{"formula": "Ca4MgB12As2O28(H2O)18 (teruggite, calculated from cell)", "source": "measured", "density [g/cm³]": 2.139}
{"formula": "NiSi2", "source": "measured", "density [g/cm³]": 4.84}
{"formula": "SnF4 (I4/mmm, tetragonal)", "source": "measured", "density [g/cm³]": 4.78}
{"formula": "Be (P63/mmc, hcp)", "source": "measured", "density [g/cm³]": 1.8445}